Experimental results

YI3 (hexagonal) | experimental | melting point 965 °C
MnO | experimental | melting point 1775 °C
CrO2F2 | experimental | melting point 30 °C
AuSb2 (incongruent (peritectic)) | experimental | melting point 458 °C
Re | experimental | melting point 3186 °C
UN (cubic) | experimental | melting point 2805 °C
(NO2)2S3O10 | experimental | melting point 128 °C
CdSe0.15Te0.85 (congruent minimum, composition approximate) | experimental | melting point 1089 °C